With a band gap of 2.27 eV, silver aluminum telluride is a semiconductor. For aluminium (Al), the band gap is zero.